Measured properties

formula	unit cell (experimental)
Fe (fcc, 1428 K)	a = 3.65 Å
U2O5 (β, hexagonal)	a = 3.813 Å, c = 13.18 Å
NbCl4 (monoclinic)	a = 12.32 Å, b = 6.82 Å, c = 8.21 Å
SnMg2 (cubic)	a = 6.779 Å
HNO3(H2O)	a = 5.44 Å, b = 8.69 Å, c = 6.31 Å
Al2SiO5 (andalusite)	a = 7.79 Å, b = 7.91 Å, c = 5.56 Å
K2CaCo(NO2)6 (J2_1 or related type)	a = 10.19 Å
Mn (β (A13))	a = 6.313 Å